Laboratory data

compound	core-level binding energy (lab-measured) [eV]
MgO (1s, C 1s set at 284.9 eV, for O)	531.2
Nd1.85Ce0.15CuO4 (ceramic, 2p3/2 shoulder assigned to Cu2+, nominal composition, oxygen content not determined, for Cu)	933.6
Rb (L2, for Rb)	1865
Cs (3d5/2, relative to vacuum level, for Cs)	727.9
Nb (N1, for Nb)	58
Cs2SnI6 (Fm-3m, film, 3d5/2, for Cs)	725.1
Ba3(VO4)2 (powder, V 2p1/2, for V)	524
SnS (Sn 3d5/2, for Sn)	485.6
SiN0.87 (amorphous, film, N 1s peak maximum, hydrogenated film, referenced to Ar 2p3/2 set at 242 eV, for N)	397.5
Fe (3p, for Fe)	52
NaI (3s1/2, relative to conduction band bottom, for I)	1073.2
Al2O3 (sapphire, Al 2p, for Al)	74.4
CrN (1s, for N)	396.6
Cs (5p1/2, for Cs)	13
Ni (film, 2p1/2, Ni-Ni bond, metallic Ni within TiB2 film, C 1s at 284.8 eV, for Ni, 298 K)	869.84
Gd2O3 (4d5/2, for Gd)	144.3
Cu (film, Cu 2p, in outer corrosion film on steel, for Cu)	932.73
LaFeO3 (powder, rhombohedral perovskite, 2p1/2, for Fe)	723
MgF2 (F 1s, for F)	685.9
ZrV2 (3d5/2, relative to Fermi level, for Zr)	178.4
C3N4 (powder, graphitic, N 1s, sp3 nitrogen bonded to three carbons, for N)	399.7
MoO3 (3d5/2, for Mo)	232.4
Bi2O3 (powder, O 1s, lattice oxygen, for O)	529.5
Ag (N3 (4p3/2), for Ag)	56